ZrBr4 (under own vapour pressure above 1 atm) | measured | melting point 723 K